formula	thermal conductivity (experimental) [W/(m K)]
CaF2 (Fm-3m, fluorite, 273 K)	10.3
Al2O3 (R-3c, ceramic, α, Lucalox dense alumina)	29
Y (polycrystal, hexagonal, 298 K)	14.7
Al2O3 (150 K)	125
Si3N4 (1273 K)	18.8
SnTe (300 K)	9.1
Au (99.999% pure, 173 K)	318
LiSrAlF6 (P-31c, Cr3+-doped laser crystal, along a)	3
Au (film, electrodeposited)	297
Ru (smoothed fit to data, 200 K)	119.42
Cu (99.9% pure, 373 to 1113 K)	359
Mo (Im-3m, bcc, 1773 K)	82
Ge (p-type, 100 K)	200
Al2O3 (R-3c, α (corundum), 773 K)	12.1
Re (473 K)	45
KCl (artificial crystal, 285 K)	6.53